Reported measurements

According to lab measurements, CsI (Pm-3m, CsCl structure, from equation-of-state fit) has a pressure derivative of the bulk modulus of 5.93.

According to lab measurements, Mn3Al2Si3O12 (Ia-3d, powder, spessartine) has a pressure derivative of the bulk modulus of 7.4.

In the laboratory, C (Fd-3m, diamond) shows a pressure derivative of the bulk modulus of 4.

In the laboratory, MgAl2O4 (Fd-3m, spinel) shows a pressure derivative of the bulk modulus of 4.18.

In the laboratory, Mg2SiO4 (Fd-3m, ringwoodite) shows a pressure derivative of the bulk modulus of 4.5.

According to lab measurements, CaMgSi2O6 (clinopyroxene, adiabatic) has a pressure derivative of the bulk modulus of 4.5.

In the laboratory, GeO2 (P42/mnm, rutile, adiabatic bulk modulus, Hill average, 293 K) shows a pressure derivative of the bulk modulus of 6.15.

According to lab measurements, Xe (solid, 77 K) has a pressure derivative of the bulk modulus of 7.7.

According to lab measurements, Ag has a pressure derivative of the bulk modulus of 6.12.

According to lab measurements, MgSiO3 (perovskite, 298 K) has a pressure derivative of the bulk modulus of 4.

According to lab measurements, Fe (P63/mmc, hcp, Birch-Murnaghan EoS fit, extrapolated to zero pressure, 298 K) has a pressure derivative of the bulk modulus of 6.

In the laboratory, Mg0.8Fe0.2SiO3 (Pbca, orthopyroxene, adiabatic modulus) shows a pressure derivative of the bulk modulus of 9.6.